Measured properties

compound & method & refractive index \\
\hline
GaAs (at 1300 nm) & experiment & 3.4 \\
Al2O3 (R-3c, at 589 nm, corundum, average over directions) & experiment & 1.765 \\